Experimental results

## Al2Te3
Measured results
cohesive energy: 3.36 eV per atom